Laboratory data

formula, source, density [g/cm³]
"MgB2O4(H2O)3 (P42, tetragonal)", lab-measured, 2.28
"KGaGe1.37Sn0.63S6 (tetragonal, calculated from X-ray cell)", lab-measured, 2.955
"NaCl (halite, 298 K)", lab-measured, 2.163
"C (diamond, natural, 300 K)", lab-measured, 3.51
ZnTe (300 K), lab-measured, 5.7
Be2(PO4)(OH)(H2O)4 (moraesite), lab-measured, 1.8
"Al2Cu (θ, tetragonal)", lab-measured, 4.34
Al2O3 (α (sapphire)), lab-measured, 3.98
MnO (manganosite), lab-measured, 5.4
"Rh50Al48Cu2 (Pm-3m, CsCl-type B2)", lab-measured, 8.1
"TiC (Fm-3m, NaCl type)", lab-measured, 4.939
"Pb (face-centered cubic, solid at melting point, 600 K)", lab-measured, 11
CaAl2SiO6 (pyroxene), lab-measured, 3.36
CrBr3 (R-3), lab-measured, 4.75
RbBr, lab-measured, 3.41
BaSi2O5 (orthorhombic), lab-measured, 3.73
MgCl2, lab-measured, 2.32
"Al3(PO4)2(OH)3(H2O)5 (wavellite, from specific gravity)", lab-measured, 2.36
Ti0.27V0.73 (β (bcc)), lab-measured, 5.64
"BiSI (Pnma, paraelectric phase I)", lab-measured, 6.6
"NiTi (high-temperature phase, Nitinol, near-equiatomic)", lab-measured, 6.45
"Na0.8Sr0.1Zr2(PO4)3 (R-3c, ceramic, X-ray density)", lab-measured, 3.22
LiReO4, lab-measured, 4.61
"LiMn2O4 (Fd-3m, spinel, theoretical (crystallographic) density)", lab-measured, 4.2
HgTe (coloradoite), lab-measured, 8.09
ZnSnAs2 (chalcopyrite), lab-measured, 5.534
MnCl2 (given as specific gravity), lab-measured, 2.98
"C60 (fullerite, fcc)", lab-measured, 1.69
OsSi2.4, lab-measured, 10.024
FeO (293 K), lab-measured, 5.6
"BaSO4 (II, 288 K)", lab-measured, 4.499
"MoSi2 (ceramic, typical dense refractory, porosity 0-5%)", lab-measured, 6.2